As measured, Si (amorphous, film, Tauc plot, (E alpha n)^1/2 extrapolation, low-pressure CVD film, spectroscopic ellipsometry) is found to have an optical gap of 1.8 eV. Bi7O9I3 (powder, microspheres rich in oxygen vacancies, UV-vis diffuse reflectance) was studied experimentally, and its optical gap equals 1.79 eV. As measured, Si (amorphous, film, hydrogenated (a-Si:H), glow discharge from silane at 260 C, optical absorption) is found to have an optical gap of 1.8 eV. As measured, Ge0.07GaN (film, 5.5e+19 carriers per cm³, direct, n-type, polycrystalline, sputtered at 150 W, UV-Vis Tauc plot, 298 K) is found to have an optical gap of 2.96 eV. BiSeBr (E perpendicular to c, in the basal plane) was studied experimentally, and its optical gap equals 1.54 eV. As measured, Al0.71W0.29O1.935 (amorphous, film, metal ratio given, oxygen content from full oxidation) is found to have an optical gap of 3.95 eV. SnO2 (film, p-type, Al-doped) was studied experimentally, and its optical gap equals 4.1 eV. La0.65Ta0.35O1.85 (amorphous, film, annealed, oxygen content nominal from valences, spectroscopic ellipsometry) was studied experimentally, and its optical gap equals 5.2 eV. Cs3Sb2I9 (solar-cell active layer) was studied experimentally, and its optical gap equals 2.0 eV. NiAl2O4 (Fd-3m, ceramic, spinel, direct-transition plot, UV-Vis absorption, 298 K) was studied experimentally, and its optical gap equals 3.34 eV. CdSe (P63mc, wurtzite, A exciton energy, extrapolated to 0 K, 0 K) was studied experimentally, and its optical gap equals 1.83 eV. GaP (300 K) was studied experimentally, and its optical gap equals 2.4 eV. LiF (optical, 300 K) was studied experimentally, and its optical gap equals 12.0 eV. SnS2 (film, direct, n-type, chemical bath deposited) was studied experimentally, and its optical gap equals 2.3 eV. As measured, Se (amorphous, photon energy where absorption coefficient is 100 cm-1, optical absorption, 300 K) is found to have an optical gap of 1.77 eV. SnO2 (film, direct, low-temperature solution-processed film about 40 nm on FTO, Tauc plot) was studied experimentally, and its optical gap equals 3.59 eV. CuYO2 (film, delafossite, direct) was studied experimentally, and its optical gap equals 3.5 eV. As measured, In2O3 (film, ultrathin 2D film printed from liquid metal, Tauc plot) is found to have an optical gap of 3.1 eV. LiB3O5 (absorption edge at 155 nm) was studied experimentally, and its optical gap equals 8.0 eV. As measured, SnS (film, orthorhombic, direct, polycrystalline film, Tauc plot) is found to have an optical gap of 1.28 eV. As measured, ZnO (P63mc, film, wurtzite, sol-gel, solution 1, preheated 250 C, annealed 700 C, optical transmittance) is found to have an optical gap of 3.31 eV. TiO2 (I41/amd, powder, anatase, undoped commercial powder, diffuse reflectance) was studied experimentally, and its optical gap equals 3.28 eV. IrS3 (polycrystal, defect pyrite, trigonal distortion) was studied experimentally, and its optical gap equals 2.0 eV. As measured, Ge40Se60 (amorphous, film, evaporated, annealed at 300 C, Tauc plot) is found to have an optical gap of 1.7 eV.